For SnO, Eg = 0.7 eV.

The accepted value for the bandgap of Ag₂MnSnS₄ is 2.0 eV.

SnO₂ (Eg = 3.6 eV) is a wide-gap material.

Na₄SnSe₄ (Eg = 2.17 eV) is a semiconductor.